Values from experiment

[experimental] (Ti0.5Nb0.5)2AlC (Ti-Nb interdiffusion coefficient at Matano interface composition, for Ti-Nb, 1723 to 1873 K): diffusion prefactor D0 = 1.2e+08 cm²/s
[experimental] Ni (for Ni, 953 to 1103 K): diffusion prefactor D0 = 5.8 cm²/s
[experimental] Ni (low concentration, for Mn): diffusion prefactor D0 = 7.5 cm²/s
[experimental] Ni0.689Fe0.311 (for Ni, 1087 to 1473 K): diffusion prefactor D0 = 0.0068 cm²/s
[experimental] Cr (for Cr, 1373 to 2093 K): diffusion prefactor D0 = 970 cm²/s
[experimental] InSb (for Cu): diffusion prefactor D0 = 3e-05 cm²/s
[experimental] Al (polycrystal, for In, 673 to 873 K): diffusion prefactor D0 = 0.123 cm²/s
[experimental] U0.9Zr0.1 (polycrystal, for U, 1073 to 1313 K): diffusion prefactor D0 = 0.000126 cm²/s
[experimental] Fe (Im-3m, α, for O): diffusion prefactor D0 = 0.0372 cm²/s
[experimental] InAs (for Mg, 900 to 1200 K): diffusion prefactor D0 = 2e-06 cm²/s
[experimental] Ca5(PO4)3F (apatite, natural apatite, fit below about 600 K, for He): diffusion prefactor D0 = 50 cm²/s
[experimental] Ni0.738Co0.262 (57Co tracer, for Co, 853 to 1253 K): diffusion prefactor D0 = 0.37 cm²/s
[experimental] KBr (for Cu, 543 to 673 K): diffusion prefactor D0 = 0.00104 cm²/s
[experimental] Ti (polycrystal, β, for Ag, 1213 to 1843 K): diffusion prefactor D0 = 0.003 cm²/s
[experimental] Ti (dilute, for Ni): diffusion prefactor D0 = 0.056 cm²/s
[experimental] Fe (polycrystal, γ, for S, 1223 to 1523 K): diffusion prefactor D0 = 1.7 cm²/s